formula, source, volume thermal expansion coefficient [10⁻⁶/K]
MgSiO3 (pyroxene (enstatite)), experimental, 29
CsCl, experimental, 136
Sn, experimental, 64
"Mn3Al2(SiO4)3 (garnet, 673 K)", experimental, 28
"Be3Al2(SiO3)6 (P6/mcc, beryl, 298 K)", experimental, 1.2
Ni (fcc), experimental, 38
"Y2W3O12 (orthorhombic, 473 to 1073 K)", experimental, -22
SeO2 (78 to 195 K), experimental, 90
"RhSb2 (monoclinic, 300 K)", experimental, 37
Pt0.9Ir0.1 (293 K), experimental, 26
"NH4Cl (solid, mean over range, 195 to 292 K)", experimental, 280
"NaI (mean over range, 89 to 194 K)", experimental, 123
"Pb0.6Bi0.4Ti0.75Zn0.15Fe0.1O3 (tetragonal perovskite, 298 to 773 K)", experimental, -3.1
Mg2SiO4, experimental, 25
K3PO4 (80 to 195 K), experimental, 80
"CuCl (F-43m, zincblende)", experimental, 46